Reported measurements

By experiment, one obtains for CaV2O6 (C2/m, ceramic, monoclinic, microwave frequency, 95.5% dense) a static permittivity of 10.
Measurements on CaF2 (Fm-3m, fluorite) yield a static permittivity of 7.1.